Experimental results

- CaLa2S4 (ceramic, described as glass-ceramic): Knoop hardness (experimental) 5.59 GPa
- SiC (ceramic, 0.5 wt% B4C-2 wt% C additive, hot pressed 2100 C, mostly 6H): Knoop hardness (experimental) 20.8 GPa
- SiO2 (amorphous, 100 g load): Knoop hardness (experimental) 5.219 GPa
- C (Fd-3m, (111) face, diamond, type II, load 4.9 N, along [11-2], 298 K): Knoop hardness (experimental) 102.9 GPa